Laboratory data

| composition | refractive index, measured |
|---|---|
| Ca3Al2(SiO4)3 (at 589 nm, grossular, tsavorite gem variety) | 1.74 |
| KGaSi3O8 (at 589 nm, greatest principal value) | 1.539 |
| SnO2 (P42/mnm, at 589 nm, cassiterite, in the basal plane) | 1.996 |
| Hg(CN)2 (at 589 nm, in the basal plane, 298 K) | 1.645 |
| GaAs (at 10000 nm) | 3.2745 |
| SiO2 (at 589 nm, coesite, middle principal value) | 1.595 |
| Ca5(PO4)3F (at 589 nm, fluorapatite, along c) | 1.63 |
| Cu (at 633 nm) | 0.25 |
| Cs2Mg(SO4)2(H2O)6 (at 656.3 nm, monoclinic Tutton's salt, greatest principal value) | 1.4892 |
| SiO2 (amorphous, at 230.21 nm, 299 K) | 1.5203 |
| HgS (cinnabar, red light, along c) | 3.142 |
| InAs (at 500 nm, 298 K) | 4.5 |
| NiF2 (at 589 nm, in the basal plane) | 1.53 |
| Gd2(MoO4)3 (at 1064 nm, along b) | 1.8142 |
| SbTaO4 (at 589 nm, stibiotantalite, least principal value) | 2.374 |
| CaAl2O4 (at 589 nm, middle principal value) | 1.654 |